Measured properties

[measured] Fe: cohesive energy = 418 kJ/mol
[measured] Cd (distorted hcp, atomisation enthalpy at 298 K, 298 K): cohesive energy = 112 kJ/mol
[measured] Mn (atomization enthalpy at 298 K, 298 K): cohesive energy = 281 kJ/mol
[measured] Ga (sublimation enthalpy at 298 K, 298 K): cohesive energy = 272 kJ/mol
[measured] As (standard enthalpy of atomization at 298 K, 298 K): cohesive energy = 302 kJ/mol
[measured] Cd (sublimation enthalpy at 25 C, 298 K): cohesive energy = 113 kJ/mol
[measured] Re (standard enthalpy of atomization, 298 K): cohesive energy = 774 kJ/mol
[measured] Yb: cohesive energy = 152 kJ/mol
[measured] Ir: cohesive energy = 670 kJ/mol
[measured] Tc (atomisation enthalpy at 298 K, 298 K): cohesive energy = 677 kJ/mol
[measured] KCl (enthalpy of atomization): cohesive energy = 669 kJ/mol
[measured] Pt (standard enthalpy of atomization, 298 K): cohesive energy = 565 kJ/mol
[measured] HgCl2 (enthalpy of atomisation at 298.15 K, 298.15 K): cohesive energy = 529 kJ/mol
[measured] Sr (standard enthalpy of atomisation, 298 K): cohesive energy = 164 kJ/mol
[measured] Mo (standard enthalpy of atomization at 25 C, most stable form, 298 K): cohesive energy = 651 kJ/mol
[measured] C (enthalpy of atomisation at 298 K, from standard state, 298 K): cohesive energy = 717 kJ/mol
[measured] Bi (rhombohedral, atomisation enthalpy at 298 K, 298 K): cohesive energy = 207 kJ/mol
[measured] CaSe (atomisation enthalpy at 298 K, 298.15 K): cohesive energy = 830 kJ/mol
[measured] Os (sublimation enthalpy at 298.15 K, 298 K): cohesive energy = 790 kJ/mol
[measured] Mo (standard enthalpy of atomisation): cohesive energy = 658 kJ/mol
[measured] Na (heat of atomization): cohesive energy = 109 kJ/mol
[measured] V (standard sublimation enthalpy): cohesive energy = 512 kJ/mol
[measured] Cs: cohesive energy = 77 kJ/mol
[measured] NaI: cohesive energy = 518 kJ/mol
[measured] Re (standard sublimation enthalpy, 298 K): cohesive energy = 774 kJ/mol
[measured] Bi (heat of atomisation): cohesive energy = 207 kJ/mol
[measured] B (atomisation enthalpy): cohesive energy = 563 kJ/mol
[measured] Cr (standard atomisation enthalpy at 298 K, 298 K): cohesive energy = 397 kJ/mol
[measured] Ru (P63/mmc, hcp, enthalpy of sublimation): cohesive energy = 650 kJ/mol
[measured] Zr (enthalpy of atomisation at 298 K, 298 K): cohesive energy = 611 kJ/mol
[measured] Ru (sublimation enthalpy at 298 K, 298 K): cohesive energy = 651 kJ/mol
[measured] In (enthalpy of atomization at 298 K, 298 K): cohesive energy = 243 kJ/mol